Experimental results

Ti (P63/mmc, hcp, 293 to 473 K) by measurement -> linear thermal expansion coefficient 8.9 10⁻⁶/K
Pb (550 K) by measurement -> linear thermal expansion coefficient 33.3 10⁻⁶/K
LiB3O5 (along a, 973 K) by measurement -> linear thermal expansion coefficient 28.5 10⁻⁶/K
Pd (Fm-3m, fcc, 293 K) by measurement -> linear thermal expansion coefficient 11.8 10⁻⁶/K
WO3 (573 to 973 K) by measurement -> linear thermal expansion coefficient 11 10⁻⁶/K
B4C (ceramic, 298 to 1273 K) by measurement -> linear thermal expansion coefficient 5.8 10⁻⁶/K
Sn (β, along c) by measurement -> linear thermal expansion coefficient 28.4 10⁻⁶/K
Au (Fm-3m, cubic close packed, 298 to 1336 K) by measurement -> linear thermal expansion coefficient 17.3 10⁻⁶/K
RbI by measurement -> linear thermal expansion coefficient 43 10⁻⁶/K
CaF2 (Fm-3m, powder, fluorite, 303 K) by measurement -> linear thermal expansion coefficient 18.43 10⁻⁶/K
ThO2 (ceramic, 43 to 560 K) by measurement -> linear thermal expansion coefficient 8.95 10⁻⁶/K
Zr (Hf content below 0.01%, in the basal plane, 873 K) by measurement -> linear thermal expansion coefficient 6.945 10⁻⁶/K
TiO2 (along c, 299 to 943 K) by measurement -> linear thermal expansion coefficient 10.6 10⁻⁶/K
U3Si2 (1273 K) by measurement -> linear thermal expansion coefficient 15.5 10⁻⁶/K
TiC (mean from room temperature to an upper limit between 540 and 980 C) by measurement -> linear thermal expansion coefficient 7 10⁻⁶/K
Ag (298 to 673 K) by measurement -> linear thermal expansion coefficient 20.6 10⁻⁶/K
InSb (I, 300 K) by measurement -> linear thermal expansion coefficient 5.04 10⁻⁶/K
La2Ni0.5Cu0.5O4 (ceramic, apparent average in air, oxygen-nonstoichiometric, 900 to 1370 K) by measurement -> linear thermal expansion coefficient 14.5 10⁻⁶/K
(ZrO2)0.945(Sc2O3)0.05(CeO2)0.005 (ceramic, approximate value, >98% dense, 293 to 1273 K) by measurement -> linear thermal expansion coefficient 11 10⁻⁶/K
Si3N4 (ceramic, commercial dense grade, 298 to 1073 K) by measurement -> linear thermal expansion coefficient 3.3 10⁻⁶/K
SiC (mean coefficient) by measurement -> linear thermal expansion coefficient 4.7 10⁻⁶/K
UO2 (uraninite, 298 K) by measurement -> linear thermal expansion coefficient 8.2 10⁻⁶/K
Ru (polycrystal, 1096 K) by measurement -> linear thermal expansion coefficient 8.8 10⁻⁶/K
Ni (fcc) by measurement -> linear thermal expansion coefficient 13.4 10⁻⁶/K
Al2O3 (listed for cooling from 900 °C) by measurement -> linear thermal expansion coefficient 7.7 10⁻⁶/K
B2O3 (amorphous) by measurement -> linear thermal expansion coefficient 15.4 10⁻⁶/K
Al6Si2O13 (mullite, 293 to 1598 K) by measurement -> linear thermal expansion coefficient 4.5 10⁻⁶/K
TiO2 (ceramic, not stated whether mean up to T, 773 K) by measurement -> linear thermal expansion coefficient 7.3 10⁻⁶/K
Al2O3 (ceramic, 99% Al2O3 ceramic) by measurement -> linear thermal expansion coefficient 7.2 10⁻⁶/K
LiAlSi2O6 (high-quartz type, along c, 293 to 1073 K) by measurement -> linear thermal expansion coefficient -6.3 10⁻⁶/K
Tl2Ba2CuO6 (orthorhombic Tl-2201, above room temperature in helium; oxygen content 6+delta, along a) by measurement -> linear thermal expansion coefficient 15.7 10⁻⁶/K
BaSmCo1.9Fe0.1O6 (double perovskite, oxygen-deficient (O6-delta), high-temperature range, may include chemical expansion, 773 to 1373 K) by measurement -> linear thermal expansion coefficient 21.1 10⁻⁶/K